In the laboratory, CeRu2Ge2 (for Ce, along c) shows an ordered moment of 1.76 μB. According to lab measurements, HoRu2Si2 (for Ho) has an ordered moment of 9.25 μB.